[lab-measured] LuBO3 (Ce-doped): melting point = 1650 °C
[lab-measured] Li2SO4: melting point = 857 °C
[lab-measured] Mn2TiO4: melting point = 1455 °C
[lab-measured] SnO2: melting point = 1850 °C
[lab-measured] V2O5 (in air + O2): melting point = 674 °C
[lab-measured] NaClO3 (P213, FeSi type): melting point = 248 °C
[lab-measured] N2H4(HBr) (monoclinic): melting point = 84 °C
[lab-measured] FeCl2 (lawrencite): melting point = 677 °C
[lab-measured] MgO (indicative value): melting point = 2850 °C
[lab-measured] HgBr2 (rhombic): melting point = 241 °C
[lab-measured] GdAlO3 (Pnma, perovskite, congruent, Ce-doped): melting point = 2069 °C
[lab-measured] BCl3: melting point = -107.5 °C
[lab-measured] (HF)4(H2O) (solid): melting point = -100.3 °C
[lab-measured] S (Fddd, α (orthorhombic)): melting point = 112.6 °C
[lab-measured] B2H6: melting point = -165.5 °C
[lab-measured] Ni (99.98% Ni commercial grade): melting point = 1453 °C
[lab-measured] ZrO2 (fluorite): melting point = 2715 °C
[lab-measured] Ni2P (P-62m, Fe2P type): melting point = 1110 °C
[lab-measured] B2H6: melting point = -164.9 °C
[lab-measured] Ca2CuO3 (incongruent): melting point = 1030 °C
[lab-measured] H2SiI2: melting point = -1 °C
[lab-measured] TiN (approximate): melting point = 2950 °C
[lab-measured] KHF2: melting point = 238.8 °C
[lab-measured] Bi (trigonal): melting point = 271.4 °C
[lab-measured] Ni2P (congruent): melting point = 1110 °C
[lab-measured] Mn(ClO4)2(H2O)4: melting point = 153 °C
[lab-measured] Si2O(NCO)6: melting point = 44.5 °C
[lab-measured] NaNbO3 (congruent): melting point = 1412 °C
[lab-measured] MgO (Fm-3m, NaCl type): melting point = 2830 °C
[lab-measured] CrSi2 (C40): melting point = 1550 °C
[lab-measured] NH4TaCl6: melting point = 295 °C
[lab-measured] Sm(NO3)3(H2O)6 (triclinic): melting point = 78 °C